{"formula": "Ca5(PO4)3Cl (powder, apatite, synthetic, isotropic compact, extrapolated from high pressure to full density)", "source": "measured", "shear modulus [GPa]": 37.1}
{"formula": "Fe (bcc)", "source": "measured", "shear modulus [GPa]": 81.6}
{"formula": "BaTiO3 (ceramic, poled, Y55 at constant field, 298 K)", "source": "measured", "shear modulus [GPa]": 44.2}
{"formula": "PbMo6S8 (Chevrel, transverse elastic constant cT, 100 K)", "source": "measured", "shear modulus [GPa]": 21.4}
{"formula": "SiC", "source": "measured", "shear modulus [GPa]": 174}
{"formula": "Al (Fm-3m, fcc)", "source": "measured", "shear modulus [GPa]": 25.5}
{"formula": "Pd (Fm-3m, fcc, 293 K)", "source": "measured", "shear modulus [GPa]": 48}
{"formula": "Fe", "source": "measured", "shear modulus [GPa]": 76.5}